Experimental results

Researchers measured Na1.6Li0.3Al10.7O17 (R-3m, film, β''-Al2O3 type, single-crystal film) and found that its unit cell is a = 5.61 Å, c = 33.565 Å. Researchers measured TiC and found that its unit cell is a = 4.327 Å. Researchers measured CaB6O10(H2O)5 (gowerite) and found that its unit cell is a = 11.03 Å, b = 16.4 Å, c = 6.577 Å. Researchers measured Ni55.8P2.8Sn41.4 (P63/mmc, powder, Ni3Sn2 HT, InNi2 type, composition by microprobe, in multiphase sample) and found that its unit cell is a = 4.039 Å, c = 5.132 Å. When Nb3Al (24.2 at.% Al) is measured, the unit cell is a = 5.18 Å. When Mg1.8Fe0.2SiO4 (Fd-3m, ringwoodite, hydrous, 0.93 wt% H2O, approximate composition Fo90) is measured, the unit cell is a = 8.094 Å. Researchers measured LaC2 (Fm-3m, β, cubic KCN type, high-temperature phase) and found that its unit cell is a = 6.011 Å. Researchers measured SrNb6O16 (powder, from two-phase sample) and found that its unit cell is a = 3.956 Å, b = 10.189 Å, c = 14.794 Å. Researchers measured Cs2ZnSn3Se8 (orthorhombic) and found that its unit cell is a = 7.815 Å, b = 12.653 Å, c = 18.375 Å. When K3Na(SO4)2 (aphthitalite, P-3m) is measured, the unit cell is a = 5.68 Å, c = 7.309 Å. When Na0.92K0.04Ca0.02Al1.99Fe0.03Mg0.01Al1.06Si2.94O10(OH)2 (paragonite 2M1) is measured, the unit cell is a = 5.128 Å, b = 8.898 Å, c = 19.287 Å. Researchers measured Hg5In2Te8 (cubic, sphalerite type, doubled sphalerite cell) and found that its unit cell is a = 12.666 Å. When KBr (Fm-3m, rock-salt) is measured, the unit cell is a = 6.585 Å. When RhSb2 is measured, the unit cell is c = 6.668 Å. Researchers measured Sr2MnO3.5 (oxygen vacancies ordered, 300 K) and found that its unit cell is a = 6.852 Å, b = 10.813 Å, c = 10.807 Å. When TiO2 (TiO2(R), ramsdellite type) is measured, the unit cell is a = 4.9 Å, b = 9.46 Å, c = 2.96 Å. Researchers measured Cs2NaCuF6 (R-3m, 12L elpasolite, Cs2NaCrF6 type) and found that its unit cell is a = 6.214 Å, c = 30.03 Å. Researchers measured CaNi5 (P6/mmm, powder, before hydrogen activation) and found that its unit cell is a = 4.952 Å, c = 3.937 Å. Researchers measured BaFe12O19 (P63/mmc, magnetoplumbite, along c, 298 K) and found that its unit cell is c = 23.17 Å. Researchers measured TiSi2 (C54) and found that its unit cell is c = 8.551 Å. Researchers measured Zn2Ti18S32 (cubic face-centered) and found that its unit cell is a = 9.843 Å. Researchers measured KAl11O17 (P63/mmc, D5_6 type) and found that its unit cell is a = 5.59 Å, c = 22.72 Å. When Li2SnO3 (β) is measured, the unit cell is a = 5.295 Å, b = 9.184 Å, c = 10.032 Å. Researchers measured CsAgInF6 (Fd-3m, RbNiCrF6 type) and found that its unit cell is a = 10.84 Å.